When Ho2Fe17C3 is measured, the unit cell is a = 8.61 Å, c = 8.43 Å.
When CuBr (cubic high-temperature, high-temperature phase above 468 C) is measured, the unit cell is a = 4.56 Å.
When HoB2 (P6/mmm, AlB2 type) is measured, the unit cell is c = 3.814 Å.
When Yb2O3 (Ia-3, cubic) is measured, the unit cell is a = 10.435 Å.